composition & method & resistivity [μΩ cm] \\
\hline
Cu (oxygen-free 99.95%, annealed, RRR about 160, 293 K) & experiment & 1.7 \\
Ti5Si3 (298 K) & experiment & 55 \\
Ag (77 K) & experiment & 0.28 \\
TiN (Fm-3m, NaCl type, sintered, indicative value, 298 K) & experiment & 22 \\
Be (298 K) & experiment & 4.1 \\
PtCo (commercial permanent magnet) & experiment & 28 \\
Cu (hard-drawn, 293 K) & experiment & 1.8 \\
NbB2 (1300 K) & experiment & 53 \\
W (2000 K) & experiment & 59 \\
Ag (273 K) & experiment & 1.5 \\
Li (bcc, 273 K) & experiment & 8.6 \\
Bi (288 K) & experiment & 130 \\
Pd0.6Ag0.4 (293 K) & experiment & 42 \\
Mg (273 K) & experiment & 4.4 \\
Ni (99.95% Ni + Co, 298 K) & experiment & 6.8 \\
Mn1.80Co0.20Sb (P4/nmm, Mn2Sb type, tetragonal, antiferromagnetic state, at exchange inversion transition) & experiment & 310 \\
Fe (ingot iron, annealed) & experiment & 10 \\
Cu (refined metal) & experiment & 1.7 \\
Cu0.983Au0.017 (alloy, composition converted from wt%, 100 K) & experiment & 1.2 \\
NbCoSb (polycrystal, 6.1e+21 carriers per cm³, half-Heusler, hot pressed at 1100 C, 94% dense, 298 K) & experiment & 311 \\
Cu (conductivity, 298 K) & experiment & 1.7 \\
Gd (electrical conductivity, 298 K) & experiment & 140 \\
Nb0.88Ta0.12CoSb (polycrystal, 4.8e+21 carriers per cm³, half-Heusler, hot pressed, nominal composition, small amount of impurities, 298 K) & experiment & 427 \\
CeB6 (cubic) & experiment & 43 \\
TiC (ceramic, sample density 4.77 g/cm3, 19.3 wt% C, 787 K) & experiment & 78 \\
Pt0.826Rh0.174 & experiment & 19 \\
Cu0.9695Pd0.0305 (293 K) & experiment & 4.3 \\
Zn (conductivity, trace Fe, 293 K) & experiment & 5.8 \\
Ni (typical value, 298 K) & experiment & 6.8 \\
Ti (pure bulk, 273 K) & experiment & 39 \\
PrB6 (melted, single-phase, 298 K) & experiment & 20 \\
NbC0.965 (ceramic, powder sintered at 3000 C, 300 K) & experiment & 41 \\